Laboratory data

composition, source, band gap [eV]
"CdSiAs2 (I-42d, chalcopyrite)", measured, 1.55
"ZnS (bulk, from absorption at 350 nm)", measured, 3.5